composition	unit cell (lab-measured)
TiCl3 (P3212, γ)	a = 6.14 Å, c = 17.4 Å
Eu2SiS4 (monoclinic)	a = 6.52 Å, b = 6.6 Å, c = 8.22 Å
SmAlO3 (rhombohedral, hexagonal cell, 1123 K)	a = 5.34 Å, c = 12.99 Å
DyCo2B2 (I4/mmm, 298 K)	c = 9.35 Å
Cs0.8K0.2Cl (Pm-3m, CsCl type, 298 K)	a = 4.04 Å
SrS (Fm-3m, halite, 298 K)	a = 6.02 Å
Mn7O13(H2O)5 (birnessite)	a = 2.84 Å, c = 7.27 Å
CdTl2SnSe4 (α, tetragonal)	a = 8.05 Å, c = 6.86 Å